composition, source, melting point [K]
Ta, experimental, 3270
"PbS (Fm-3m, rock salt)", experimental, 1393
P (α white), experimental, 317.3
KH2PO4 (tetragonal), experimental, 526